Experiment gives SiO2 (quartz, 100 Hz to 10 MHz, in the basal plane) a static permittivity of 4.6.
Experiment gives AlSb a static permittivity of 11.2.
Experiments find that BaTiO3 (ceramic, tetragonal perovskite, at 10 kHz, 1200 nm grain size, 343 K) has a static permittivity of 2520.
Experiment gives LiNbO3 (constant strain (clamped), along c) a static permittivity of 27.9.